Laboratory data

Experiments find that Sr0.5Ba0.5MnO3 (ceramic) has a spontaneous polarisation of 4.5 μC/cm². Experiments find that LiNbO3 (R3c, LiNbO3 type, congruent composition, earlier measurement, along c) has a spontaneous polarisation of 71 μC/cm². Experiments find that BaCoF4 (along a) has a spontaneous polarisation of 8 μC/cm². Experiments find that RbHSO4 (along c, 107 K) has a spontaneous polarisation of 0.65 μC/cm². Experiment gives Bi4Ti3O12 (monoclinic (pseudo-orthorhombic) layer structure, approximate, component along c, along c) a spontaneous polarisation of 4 μC/cm². Experiments find that Pb0.92Bi0.07La0.01(Fe0.405Nb0.325Zr0.27)O3 (film, approximate, sputtered film, hysteresis loop at 20 kHz) has a spontaneous polarisation of 20 μC/cm². Experiment gives YbFeO3 (film, hexagonal, phase below 225 K) a spontaneous polarisation of 10 μC/cm².